Laboratory data

compound & method & defect level above the valence band [meV] \\
\hline
GaSb (double acceptor, shallower level, for Ga antisite) & experiment & 33 \\